Experimental results

Q: What refractive index has been measured for CdTe (polycrystal, at 3300 nm, hot-pressed, microcrystalline)?
A: 2.69.

Task: give the experimental result for SrVSi2O7 (Cmcm, at 589 nm, haradaite, natural mineral, some Ba and Ca for Sr, least principal value).
Answer: refractive index 1.713

Task: give the experimental result for TiO1.95 (film, at 632.8 nm, ALD at 230 C, annealed at 250 C).
Answer: refractive index 2.39

Q: What refractive index has been measured for Si3N4 (amorphous, film, waveguide layer)?
A: 1.98.